Experimental results

- Si (approximate mean value, 298 to 1073 K): linear thermal expansion coefficient (lab-measured) 4 10⁻⁶/K
- InP (300 K): linear thermal expansion coefficient (lab-measured) 4.6 10⁻⁶/K
- Li0.25Mg2Al4.25Si4.75O18 (hexagonal cordierite (indialite structure), average over axes, (2a+c)/3, 298 to 998 K): linear thermal expansion coefficient (lab-measured) 0.52 10⁻⁶/K
- PbSe (Fm-3m, NaCl type, nominal 20-1000 C mean, from bond distances, 293 to 1273 K): linear thermal expansion coefficient (lab-measured) 21 10⁻⁶/K